CoHf2 has a gap of 0 eV. It is a metal. CeCoSi3 is metallic, so its gap is 0 eV. CoSb2 is known to have a gap of about 0.17 eV. Co3Th7 has a gap of 0 eV. It is a metal.